Experimental results

YBa2Cu3O7 (film, onset, on Ni/NiO/YSZ/Y2O3 tape, reel-to-reel) was studied experimentally, and its superconducting temperature equals 91 K. Pb0.5Cu0.5SrLaCuO5 (P4/mmm, ceramic, (Pb/Cu)-1201, zero resistivity, annealed in N2 at 650 C, nominal oxygen content) was studied experimentally, and its superconducting temperature equals 34 K. As measured, Tc0.30W0.70 is found to have a superconducting temperature of 5.75 K. As measured, YPtBi (F-43m, half-Heusler) is found to have a superconducting temperature of 0.77 K. La1.85Ba0.15CuO4 (maximum vs doping, x approx 0.15) was studied experimentally, and its superconducting temperature equals 32 K. Rb0.25WO3 (hexagonal tungsten bronze, approximate value, maximum near this composition) was studied experimentally, and its superconducting temperature equals 7 K. (Ni0.33Zr0.67)0.95V0.05 (amorphous) was studied experimentally, and its superconducting temperature equals 2.25 K. As measured, V3Ga (Pm-3n, A15) is found to have a superconducting temperature of 15.9 K. Al (film, disordered film, residual resistivity 35.6 nohm m) was studied experimentally, and its superconducting temperature equals 1.37 K. UPt3 (P63/mmc, Ni3Sn type) was studied experimentally, and its superconducting temperature equals 0.54 K. As measured, Ge10Rh4Y5 is found to have a superconducting temperature of 1.35 K. ErRh4B4 (reentrant, superconductivity lost at 0.9 K) was studied experimentally, and its superconducting temperature equals 8.7 K. As measured, YBa2Cu3O7 (film, (103) film on SrTiO3(110), grown at 680 C, current along substrate <100>) is found to have a superconducting temperature of 84 K. La1.88Sr0.12CuO4 was studied experimentally, and its superconducting temperature equals 37 K. Dy0.16Ho0.17Er0.20Tm0.22Yb0.25Ba2Cu3O7 (whisker, zero-resistance Tc, oxygen content 7-δ) was studied experimentally, and its superconducting temperature equals 88.8 K. Nb3Sn0.85In0.15 (Pm-3n, A15) was studied experimentally, and its superconducting temperature equals 18.3 K.